According to lab measurements, Ga2O3 (powder, 3d3/2, C 1s at 284.6 eV, for Ga) has a core-level binding energy of 20.4 eV.
In the laboratory, PrBa0.5Sr0.5Co2O5 (Pm-3m, cubic perovskite, 3d5/2, Pr4+ component; oxygen content 5+delta; one value for Ba-deficient series x=0-0.08, for Pr) shows a core-level binding energy of 932 eV.
According to lab measurements, CuO (O 1s, approximate, for O) has a core-level binding energy of 529 eV.
According to lab measurements, BaSO4 (3p3/2, for Ba) has a core-level binding energy of 1063 eV.
In the laboratory, FeOOH (O 1s, oxide O2- component, for O) shows a core-level binding energy of 529.1 eV.
In the laboratory, CsI (4d3/2, for Cs) shows a core-level binding energy of 79.1 eV.
In the laboratory, SnO2 (3d5/2, C 1s read at 286.8 eV, for Sn) shows a core-level binding energy of 486.7 eV.
According to lab measurements, TiO2 (2p1/2, for Ti) has a core-level binding energy of 464.4 eV.
In the laboratory, K (2s, relative to vacuum level, for K) shows a core-level binding energy of 379 eV.
According to lab measurements, ZnSe (film, Zn 2p3/2, relative to valence band maximum, for Zn) has a core-level binding energy of 1020.8 eV.
According to lab measurements, Se (L3 (2p3/2), for Se) has a core-level binding energy of 1436 eV.
According to lab measurements, CsI (3d5/2, for Cs) has a core-level binding energy of 726 eV.
According to lab measurements, K (L1, for K) has a core-level binding energy of 377 eV.
According to lab measurements, Re3Cl9 (4f7/2, for Re) has a core-level binding energy of 43.2 eV.
In the laboratory, Cu0.64Zn0.36 (2p3/2, for Cu) shows a core-level binding energy of 932.6 eV.
According to lab measurements, CdTe (film, Te 3d5/2, relative to valence band maximum, for Te) has a core-level binding energy of 571.76 eV.
According to lab measurements, C (monolayer, graphene, C 1s, on Ni(111), unresolved peak of mixed adsorption domains, for C) has a core-level binding energy of 284.6 eV.
In the laboratory, MoO2 (3d3/2, for Mo) shows a core-level binding energy of 232.3 eV.
According to lab measurements, TiO2 (2p3/2, C 1s set at 284.9 eV, for Ti) has a core-level binding energy of 458.5 eV.
According to lab measurements, FeS2 (Pa-3, pyrite, 2p3/2, for S) has a core-level binding energy of 162.4 eV.
In the laboratory, Si ((111) face, 2p, n-type, larger escape depth about 1.5 nm, electron accumulation layer at surface, for Si) shows a core-level binding energy of 99.65 eV.
In the laboratory, Na3AlF6 (1s, for Na) shows a core-level binding energy of 1071.9 eV.
In the laboratory, BiVO4 (powder, monoclinic scheelite, 2p3/2, V5+ component, for V) shows a core-level binding energy of 516.51 eV.
In the laboratory, Pb(OH)2 (4f7/2, for Pb) shows a core-level binding energy of 137.3 eV.
According to lab measurements, Cr (3p, for Cr) has a core-level binding energy of 42.2 eV.
In the laboratory, TiO2 (Ti 2p3/2, C 1s = 284.6 eV, surface oxide on Ti+BN heated at 1400 °C, for Ti) shows a core-level binding energy of 458.8 eV.
In the laboratory, Co30Cr20Ni20Mo20Ti10 (film, 2p3/2, C 1s set to 284.6 eV, for Cr) shows a core-level binding energy of 574.46 eV.
In the laboratory, C3N4 (powder, graphitic, N 1s, C=N-C nitrogen, contamination C 1s at 284.6 eV, for N) shows a core-level binding energy of 398 eV.
In the laboratory, PdO (3d5/2, for Pd) shows a core-level binding energy of 336.7 eV.
According to lab measurements, Na2HPO4 (2p, for P) has a core-level binding energy of 133.1 eV.
According to lab measurements, Tm (3p3/2, for Tm) has a core-level binding energy of 1885 eV.
In the laboratory, AuAl2 (N7 (4f7/2) level, for Au) shows a core-level binding energy of 84.6 eV.